Band gap
- molybdenum diselenide: 1.1 eV
- ErMo₆S₈: 0 eV
- molybdenum(VI) oxide: 3.0 eV
- MoAl₃: 0 eV
- molybdenum monocarbide: 0 eV
- Mo₇Ir₃: 0 eV